Reported measurements

Experiment gives Mg (P63/mmc, hcp, for Mg, 900 K) a diffusion coefficient of 2.1e-08 cm²/s.